KH2AsO4 (I-42d, H2_2 (KH2PO4 type)) | experimental | unit cell a = 7.63 Å, c = 7.13 Å
(LiBH4)2(NH3BH3) (orthorhombic) | experimental | unit cell a = 8.31 Å, b = 12.43 Å, c = 6.59 Å
Zn4P6N12S (cubic) | experimental | unit cell a = 8.2 Å
Ni2P (as-cast multiphase sample, about 0.2 at.% Sn) | experimental | unit cell a = 5.87 Å
HAl(UO2)(PO4)(OH)3(H2O)4 (ranunculite, monoclinic (pseudoorthorhombic)) | experimental | unit cell a = 11.1 Å, b = 17.7 Å, c = 18 Å
Pb(Lu0.5Ta0.5)O3 (perovskite, monoclinic) | experimental | unit cell a = 4.15 Å
OsAsTe (arsenopyrite type, 298 K) | experimental | unit cell a = 6.37 Å
ZnFe2O4 (Fd-3m, film, cubic spinel, as-sputtered in 8 mTorr O2, nanocrystalline, strained) | experimental | unit cell a = 8.55 Å
VB2 (hexagonal) | experimental | unit cell c = 3.06 Å
YBa2Cu3O6.9 (orthorhombic) | experimental | unit cell a = 3.81 Å, b = 3.88 Å, c = 11.66 Å
Pu (delta', body-centred tetragonal, 738 K) | experimental | unit cell a = 3.33 Å, c = 4.48 Å
Al7Cu2Fe (P4/mnc, tetragonal) | experimental | unit cell a = 6.34 Å, c = 14.87 Å
Gd3Sc2Ga3O12 (garnet, Cr-doped) | experimental | unit cell a = 12.55 Å
Ba4Zn2Fe36O60 (U-type hexaferrite) | experimental | unit cell a = 5.88 Å, c = 113.2 Å
BaGeOS2 (orthorhombic) | experimental | unit cell b = 8.47 Å
H2 (P63/mmc, β, hcp, stable below 13.81 K) | experimental | unit cell a = 3.77 Å, c = 6.16 Å
CaF2 (fcc, 298 K) | experimental | unit cell a = 5.46 Å
SrFeO3 (perovskite, cubic or pseudocubic perovskite cell; oxygen content given as 3-x) | experimental | unit cell a = 3.87 Å
CdI2 (hexagonal) | experimental | unit cell a = 4.23 Å, c = 6.85 Å
La5Si4 (P41212, Zr5Si4 type) | experimental | unit cell a = 8.04 Å, c = 15.43 Å
ErH3 (fcc, high-pressure phase, extrapolated to ambient pressure) | experimental | unit cell a = 5.23 Å
La2.1Pb2Bi5.9S14 (orthorhombic) | experimental | unit cell a = 21.26 Å, b = 4.04 Å, c = 28.17 Å
Be3N2 (cubic) | experimental | unit cell a = 8.15 Å
Cu2CdGeSe4 (I-42m, α, stannite type) | experimental | unit cell a = 5.75 Å, c = 11.05 Å